formula & method & heat of fusion [kJ/mol] \\
\hline
Si3F8 & experiment & 22 \\
SrI2 & experiment & 19.7 \\
FeCl2 & experiment & 42.83 \\
Nb2O5 (monoclinic) & experiment & 102.88 \\